[measured] ZnI2 (R-3m, CdCl2 type): melting point = 446 °C
[measured] HfSi (FeB type): melting point = 2200 °C
[measured] Fe2P: melting point = 1365 °C
[measured] NiAs: melting point = 968 °C
[measured] NaH3P2O7: melting point = 185 °C
[measured] V6Si5: melting point = 1670 °C
[measured] MgCl2: melting point = 711 °C
[measured] Zr3Si2 (incongruent, peritectic): melting point = 2210 °C
[measured] CaMgSi2O6 (diopside): melting point = 1391 °C
[measured] Gd(NO3)3(H2O)5: melting point = 92 °C
[measured] B4H9Br (2-bromo isomer): melting point = -37 °C
[measured] CoSbS (paracostibite, incongruent): melting point = 876 °C
[measured] BaO: melting point = 1973 °C
[measured] Ne (fcc): melting point = -248.6 °C
[measured] W2C: melting point = 2850 °C
[measured] Cu2ZnSiSe4 (orthorhombic, incongruent): melting point = 973 °C
[measured] Cr3C2 (orthorhombic): melting point = 1800 °C
[measured] URe2 (congruent): melting point = 2200 °C
[measured] CrSi2 (hexagonal): melting point = 1550 °C
[measured] B2F4 (P21/c, monoclinic): melting point = -56 °C
[measured] KAg4I5: melting point = 253 °C
[measured] HgI2 (approximate value): melting point = 260 °C
[measured] GaP (F-43m, zinc blende): melting point = 1500 °C
[measured] SrZrO3: melting point = 2750 °C
[measured] LuBr3: melting point = 1025 °C
[measured] MoB2: melting point = 2300 °C
[measured] ZrO2 (cubic): melting point = 2677 °C
[measured] MnCl2 (scacchite): melting point = 652 °C
[measured] RhSb3 (Im-3, skutterudite, incongruent, peritectic decomposition temperature): melting point = 900 °C
[measured] NbGa3 (I4/mmm, TiAl3 type, incongruent): melting point = 1235 °C
[measured] C3O2: melting point = -107 °C
[measured] Fe2SiO4 (fayalite, incongruent): melting point = 1205 °C